Values from experiment

BaHgSnSe4 | experimental | band gap 1.98 eV